Measured properties

formula & method & density [g/cm³] \\
\hline
WO2.90 & experiment & 7.2 \\
HgS (vermilion (hexagonal), artificial) & experiment & 8.1 \\
Pd2As (palladoarsenide, monoclinic) & experiment & 10 \\
NaBePO4 (beryllonite, given as specific gravity) & experiment & 2.8 \\